Reported measurements

According to lab measurements, Mn3Al2(SiO4)3 (at 589 nm) has a refractive index of 1.8.

According to lab measurements, CaSiO3 (at 589 nm, β-wollastonite, middle principal value) has a refractive index of 1.6.

In the laboratory, Ag3AsS3 (at 633 nm, light polarisation listed as parallel, [001] acoustic wave) shows a refractive index of 3.

According to lab measurements, K2Cr2O7 (at 589 nm, triclinic, greatest principal value) has a refractive index of 1.8.

According to lab measurements, Ca5(PO4)3Cl (at 589 nm, chlorapatite, monoclinic, natural mineral, minor F and OH, least principal value) has a refractive index of 1.7.

According to lab measurements, P2O5 (at 589 nm, middle principal value) has a refractive index of 1.6.

In the laboratory, Mg3B7O13Cl (at 589 nm, middle principal value) shows a refractive index of 1.7.

In the laboratory, CdS (P63mc, at 3390 nm, wurtzite, in the basal plane) shows a refractive index of 2.3.

In the laboratory, C (Fd-3m, at 5000 nm, diamond) shows a refractive index of 2.4.

According to lab measurements, Al2O3 (amorphous, film, at 550 nm, deposited at 300 C) has a refractive index of 1.6.

According to lab measurements, Zn(ClO4)2(H2O)6 (at 589 nm, hexagonal, in the basal plane) has a refractive index of 1.5.

In the laboratory, AlSb (F-43m, zincblende, 300 K) shows a refractive index of 3.4.